Task: give the experimental result for CuInSe2 (film, copper-poor, deposited at 450 C).
Answer: band gap 1.02 eV

Q: What band gap has been measured for Al0.38Ga0.62As (film, (110) face, approximate, cleaved superlattice layer, oxygen adsorbates on surface, scanning tunnelling spectroscopy)?
A: 1.8 eV.